Measured properties

In the laboratory, C (Fd-3m, diamond, top-quality material, approximate value, 773 K) shows a thermal conductivity of 700 W/(m K). According to lab measurements, Al2O3 (sapphire, along a) has a thermal conductivity of 32 W/(m K). According to lab measurements, ThO2 (cubic, 773 K) has a thermal conductivity of 5.1 W/(m K). According to lab measurements, Cu (cast pure copper, 293 K) has a thermal conductivity of 390 W/(m K). According to lab measurements, Pd (very pure, 273 K) has a thermal conductivity of 66.9 W/(m K). According to lab measurements, Al2O3 (R-3c, sapphire, 293 K) has a thermal conductivity of 35 W/(m K). In the laboratory, Mg2SiO4 (Pnma, forsterite, Cr4+ doped laser material, 298 K) shows a thermal conductivity of 5 W/(m K). In the laboratory, Ce (fcc) shows a thermal conductivity of 10.9 W/(m K). According to lab measurements, Cu (400 K) has a thermal conductivity of 392 W/(m K). According to lab measurements, TiO2 (P42/mnm, rutile, in the basal plane, 200 K) has a thermal conductivity of 9.7 W/(m K). According to lab measurements, Re has a thermal conductivity of 46.5 W/(m K). According to lab measurements, Ti3AlCN (lattice part, 298 K) has a thermal conductivity of 36 W/(m K).